Reported measurements

| formula | Curie temperature [K], measured |
|---|---|
| La0.67Ca0.33MnO3 (film, annealed MOCVD film on LaAlO3) | 262 |
| Er0.4Ho0.6Rh4B4 (step in attenuation at magnetic ordering, reentrant superconductor) | 3.45 |
| Ni3.035Al0.965 (Pm-3m, Cu3Au type, approximate) | 70 |
| EuB6 (Pm-3m) | 12 |